Laboratory data

PbF2 (Fm-3m, fluorite) was studied experimentally, and its zone-centre TO phonon equals 103 cm⁻¹. As measured, LiF is found to have a zone-centre TO phonon of 304 cm⁻¹. As measured, LiF (main mode of two-oscillator fit, 85 K) is found to have a zone-centre TO phonon of 315 cm⁻¹. As measured, Cd0.2Zn0.8S (main oscillator of two-mode spectrum) is found to have a zone-centre TO phonon of 268 cm⁻¹. CdS (hexagonal, E1, in the basal plane) was studied experimentally, and its zone-centre TO phonon equals 240 cm⁻¹. AlN (film) was studied experimentally, and its zone-centre TO phonon equals 665 cm⁻¹. As measured, KF (film, 298 K) is found to have a zone-centre TO phonon of 194 cm⁻¹. AlSb (F-43m, zincblende) was studied experimentally, and its zone-centre TO phonon equals 319 cm⁻¹. As measured, GaSb (300 K) is found to have a zone-centre TO phonon of 231 cm⁻¹. As measured, KCl (Fm-3m, NaCl structure) is found to have a zone-centre TO phonon of 146 cm⁻¹. ZnS was studied experimentally, and its zone-centre TO phonon equals 278 cm⁻¹. As measured, CdF2 (Fm-3m, fluorite, 295 K) is found to have a zone-centre TO phonon of 202 cm⁻¹.